ZrMo₂ has no bandgap: it is a metal. RhZr is metallic, so its bandgap is 0 eV.